Q: What zone-centre TO phonon has been measured for CsCl?
A: 3 THz.

Task: give the experimental result for Si (highest optical mode at zone centre).
Answer: zone-centre TO phonon 16 THz

Q: What zone-centre TO phonon has been measured for Si (Raman frequency, rounded)?
A: 15 THz.